SrOs4As12 has no forbidden gap: it is a metal. SrTi(PO4)2 exhibits a forbidden gap of 3.6 eV.